{"formula": "Mn3O4 (2p3/2, for Mn)", "source": "lab-measured", "core-level binding energy [eV]": 641.5}
{"formula": "LiNi0.77Co0.1Mn0.1Cr0.03O2 (2p3/2, fitted Ni3+ component, C 1s = 284.6 eV, for Ni)", "source": "lab-measured", "core-level binding energy [eV]": 855.7}
{"formula": "Cu (3p3/2, for Cu)", "source": "lab-measured", "core-level binding energy [eV]": 75.2}
{"formula": "Fe2O3 (2p3/2, for Fe)", "source": "lab-measured", "core-level binding energy [eV]": 711.3}
{"formula": "Zn (2p3/2, apparently relative to vacuum level, for Zn)", "source": "lab-measured", "core-level binding energy [eV]": 1026.3}
{"formula": "K2Pd(CN)6 (3d3/2, for Pd)", "source": "lab-measured", "core-level binding energy [eV]": 344.4}
{"formula": "SnO (film, 3d5/2, film 3-4 nm thick, for Sn)", "source": "lab-measured", "core-level binding energy [eV]": 486.08}
{"formula": "Ni (2p3/2, approximate, referenced to C 1s = 284.6 eV, for Ni)", "source": "lab-measured", "core-level binding energy [eV]": 852.5}
{"formula": "NaCl (1s, for Na)", "source": "lab-measured", "core-level binding energy [eV]": 1071.4}
{"formula": "Au (4f7/2, surface atoms, for Au)", "source": "lab-measured", "core-level binding energy [eV]": 83.6}
{"formula": "La0.90Sr0.10CrO3 (1s, C 1s at 284.8 eV, for O)", "source": "lab-measured", "core-level binding energy [eV]": 529.3}
{"formula": "MnO2 (λ (spinel), 2p3/2, first of two components, for Mn)", "source": "lab-measured", "core-level binding energy [eV]": 642}
{"formula": "ThO2 (1s, referenced to C 1s at 285.0 eV, for O)", "source": "lab-measured", "core-level binding energy [eV]": 530.2}
{"formula": "BiOCl (powder, 1s, for O)", "source": "lab-measured", "core-level binding energy [eV]": 530.1}
{"formula": "TiO2 (I41/amd, film, anatase, 2p3/2, for Ti)", "source": "lab-measured", "core-level binding energy [eV]": 458.9}
{"formula": "MoS2 (powder, 3d5/2, poorly crystalline powder, for Mo)", "source": "lab-measured", "core-level binding energy [eV]": 229.1}